Reported measurements

## ThS (cubic, 298 to 1273 K)
Experimental results
linear thermal expansion coefficient: 10.2 10⁻⁶/K

## SiO2 (crystalline silica, polymorph not named, in the basal plane, 298 K)
Experimental results
linear thermal expansion coefficient: 13.37 10⁻⁶/K

## SiO2 (amorphous, quartz glass, quartz glass, >95% SiO2, 293 to 1273 K)
Experimental results
linear thermal expansion coefficient: 0.54 10⁻⁶/K

## Pu (α)
Experimental results
linear thermal expansion coefficient: 56.7 10⁻⁶/K

## Bi (100 K)
Experimental results
linear thermal expansion coefficient: 11.9 10⁻⁶/K

## Mg2SiO4 (forsterite, along c, 150 K)
Experimental results
linear thermal expansion coefficient: 4.95 10⁻⁶/K

## CaZrO3 (monoclinic, 298 to 773 K)
Experimental results
linear thermal expansion coefficient: 9.05 10⁻⁶/K

## Ti3SiC2 (mean over a temperature range)
Experimental results
linear thermal expansion coefficient: 9.1 10⁻⁶/K

## Ta2AlC (average over a and c axes)
Experimental results
linear thermal expansion coefficient: 8.3 10⁻⁶/K

## ZnSe (300 to 600 K)
Experimental results
linear thermal expansion coefficient: 8.7 10⁻⁶/K

## LaMgAl11O19 (P63/mmc, hexagonal, along c)
Experimental results
linear thermal expansion coefficient: 12 10⁻⁶/K

## Pb (197.52 K)
Experimental results
linear thermal expansion coefficient: 27.37 10⁻⁶/K

## Fe (773 K)
Experimental results
linear thermal expansion coefficient: 16.4 10⁻⁶/K

## Yb (400 K)
Experimental results
linear thermal expansion coefficient: 25.7 10⁻⁶/K

## La0.98Ca0.02NbO4 (C2/c, monoclinic fergusonite-type, average below the monoclinic-tetragonal transition; slightly oxygen-deficient (O4-delta))
Experimental results
linear thermal expansion coefficient: 12 10⁻⁶/K

## Nb2O5
Experimental results
linear thermal expansion coefficient: 2.6 10⁻⁶/K